composition & method & defect level above the valence band [eV] \\
\hline
Si (for Au) & experiment & 0.67 \\
Ge (Sb co-doped, for Au) & experiment & 0.15 \\
GaP (deep acceptor, for Mn) & experiment & 0.4 \\
ZnTe (acceptor, Cu on Zn site, for Cu) & experiment & 0.15 \\
GaAs (d4/d3 transition, Gibbs free energy, emission data extrapolated to 300 K, for Cr, 300 K) & experiment & 0.76 \\
InAs (deep Cr level, optical ionisation energy, n-type InAs:Cr:Zn, for Cr, 77 K) & experiment & 0.26 \\
Si (acceptor, for Ba) & experiment & 0.5 \\
GaAs (acceptor, Cr d3/d4 level, thermal (zero-phonon) energy from model analysis of absorption edge, for Cr) & experiment & 0.74 \\